[measured] SiO2 (amorphous, film, thermal oxide grown at 1100 C): refractive index = 1.46
[measured] LiCaAlF6 (P-31c, colquiriite, Cr3+-doped laser crystal): refractive index = 1.39
[measured] CaMg0.37Fe0.63Si2O6 (at 589 nm, monoclinic pyroxene, minor Al2O3, Fe2O3 and excess MgSiO3/FeSiO3 neglected in composition; averaged over similar samples, greatest principal value): refractive index = 1.7271
[measured] Cu3AsS4 (enargite, greatest principal value): refractive index = 3.14
[measured] CdGeP2 (I-42d, at 1000 nm, chalcopyrite, in the basal plane): refractive index = 3.356
[measured] NaCa2Mg4AlSi6Al2O22(OH)2 (at 589 nm, hastingsite, greatest principal value): refractive index = 1.64
[measured] SiO2 (at 627.8 nm, quartz, absolute index (relative to vacuum), along c, 296 K): refractive index = 1.5522
[measured] ZrO2 (film, deposited on 130 C substrate): refractive index = 1.88
[measured] KB5O8(H2O)4 (at 589 nm, santite, middle principal value): refractive index = 1.435
[measured] NaAl2(AlSi3O10)(OH)2 (at 589 nm, paragonite): refractive index = 1.602
[measured] Al2O3 (sapphire, millimetre wave, around 150 GHz, in the basal plane): refractive index = 3.07
[measured] CsH2AsO4 (at 347 nm, in the basal plane, 293 K): refractive index = 1.6